## V2O5 (α, short vanadyl V=O bond along c, for V-O)
Experimental results
bond length: 1.58 Å

## AlN (P63mc, wurtzite, mean of 4 bonds, for Al-N)
Experimental results
bond length: 1.89 Å

## CuF2 (four short bonds, for Cu-F)
Experimental results
bond length: 1.93 Å

## NaF (for Na-F)
Experimental results
bond length: 2.3 Å

## Ni (fcc, for Ni-Ni)
Experimental results
bond length: 2.49 Å

## ThSiO4 (I41/amd, thorite, zircon type, longer 4 of 8 bonds, for Th-O)
Experimental results
bond length: 2.466 Å

## SnO2 (P42/mnm, rutile structure, four bonds to shared edges, for Sn-O)
Experimental results
bond length: 2.052 Å

## Hg2Br2 (β, tetragonal, for Hg-Hg)
Experimental results
bond length: 2.5 Å

## La2O3 (La2O3 type, mean M-O distance, seven-coordinate metal, for La-O)
Experimental results
bond length: 2.55 Å

## S2NAsF6 (C2/m, monoclinic, not corrected for thermal motion, for S-N, 293 K)
Experimental results
bond length: 1.48 Å

## N (cubic, measured below 0 C, for N-N)
Experimental results
bond length: 1.098 Å

## PdS2 (Pbca, PdS2 type, orthorhombic, for S-S)
Experimental results
bond length: 2.13 Å

## SiO2 (Cc, α-tridymite, Si4 site, mean over SiO4 tetrahedron, for Si-O)
Experimental results
bond length: 1.597 Å

## YBa2Cu4O8 (Cmmm, Y-124, Cu2-O2 bond, two equal, for Cu-O)
Experimental results
bond length: 1.935 Å

## (NH4)2SO4 (paraelectric, N(1)-H(3), for N-H, 298 K)
Experimental results
bond length: 0.97 Å

## AgMo6Se8 (R-3, rhombohedral, shortest intracluster distance, within Mo3 triangle, for Mo-Mo)
Experimental results
bond length: 2.701 Å

## Pt2Sn3 (P63/mmc, Pt2Sn3 type, for Pt-Sn)
Experimental results
bond length: 2.68 Å

## Gd18Co82 (amorphous, sputtered, for Gd-Co)
Experimental results
bond length: 2.97 Å

## FeSiO3 (orthopyroxene, mean over M2 octahedral site, for Fe-O)
Experimental results
bond length: 2.24 Å

## Na5P3O10 (outer P to shared O, for P-O)
Experimental results
bond length: 1.68 Å

## MgSiO3 (perovskite, for Si-O)
Experimental results
bond length: 1.783 Å

## NaSbF3NO3(H2O) (Pbca, orthorhombic, shortest of three, for Sb-F)
Experimental results
bond length: 1.92 Å

## Na2Zn3(Re6Se8(CN)6)2(H2O)24 (mean distance, for Re-Se)
Experimental results
bond length: 2.517 Å

## RbMnF4 (short axial bond, second Mn site, for Mn-F, 9.6 K)
Experimental results
bond length: 1.824 Å

## Mo17O47 (Pba2, orthorhombic, short pair in edge-sharing octahedra, for Mo-Mo)
Experimental results
bond length: 2.64 Å

## KTeF5 (Pbcm, basal F2 site, for Te-F)
Experimental results
bond length: 1.952 Å

## CaB3O4(OH)3(H2O) (P21, colemanite, ferroelectric, water A, O9A-H99A, for O-H)
Experimental results
bond length: 1.07 Å

## CuS (covellite, Cu(1)-S(1) bond, for Cu-S, 298 K)
Experimental results
bond length: 2.19 Å

## FeO (Fm-3m, NaCl type, for Fe-O)
Experimental results
bond length: 2.139 Å

## Rb9O2 (P21/m, mean of shortest metal-metal contacts within cluster, for Rb-Rb)
Experimental results
bond length: 3.54 Å

## Ar (Fm-3m, fcc, extrapolated to 0 K and zero pressure, for Ar-Ar)
Experimental results
bond length: 3.76 Å

## MnO (for Mn-O)
Experimental results
bond length: 2.222 Å